Values from experiment

Mn5Si3 (298 K) by measurement -> standard entropy 57 cal/(mol K)
TiC (S(298.15 K) - S(0 K), 298.15 K) by measurement -> standard entropy 5.8 cal/(mol K)
C (P63/mmc, graphite, 298 K) by measurement -> standard entropy 1.4 cal/(mol K)
NaCd2 (298 K) by measurement -> standard entropy 33 cal/(mol K)
FeV2O4 (298 K) by measurement -> standard entropy 38 cal/(mol K)
NaNO2 (298 K) by measurement -> standard entropy 25 cal/(mol K)
Nd (298 K) by measurement -> standard entropy 17 cal/(mol K)
CsClO3 (298 K) by measurement -> standard entropy 40 cal/(mol K)
Li (298.16 K) by measurement -> standard entropy 6.8 cal/(mol K)
Ca2SiO4 (β, larnite, 298 K) by measurement -> standard entropy 30 cal/(mol K)
KAlSi3O8 (microcline, 298 K) by measurement -> standard entropy 52 cal/(mol K)
UO3 (γ, 298 K) by measurement -> standard entropy 23 cal/(mol K)